{"formula": "Pt (100 K)", "source": "lab-measured", "linear thermal expansion coefficient [10⁻⁶/K]": 6.6}